Some typical values of the bandgap are 0 eV for W5Si3 and 0 eV for Li2IrSi3.